Measured properties

In the laboratory, CaTiSiO5 (sphene, specific gravity, natural gem) shows a density of 3.5 g/cm³. According to lab measurements, KMg(SO4)Cl(H2O)3 (kainite, monoclinic, specific gravity of mineral) has a density of 2.15 g/cm³. According to lab measurements, Bi2S3 (Pnma, bismuthinite, specific gravity of mineral) has a density of 6.8 g/cm³. According to lab measurements, Cu (1173 K) has a density of 8.56 g/cm³. According to lab measurements, Nd6Ge2.5S14 (hexagonal, calculated from X-ray cell) has a density of 4.89 g/cm³. According to lab measurements, PbWO4 has a density of 8.29 g/cm³. According to lab measurements, CdTe (300 K) has a density of 5.85 g/cm³. According to lab measurements, SiC (whisker, typical value, printed as relative density) has a density of 3.2 g/cm³. In the laboratory, CaTiSiO5 (P21/c, titanite, calculated from unit cell) shows a density of 3.53 g/cm³. In the laboratory, Ca2Mn7Si10O28(OH)2(H2O)5 (P-1, inesite) shows a density of 3.033 g/cm³. In the laboratory, FeY6Si2Se14 (hexagonal, calculated from X-ray cell) shows a density of 5.399 g/cm³. According to lab measurements, NaB5O6(OH)4(H2O)3 (sborgite, measured specific gravity) has a density of 1.713 g/cm³.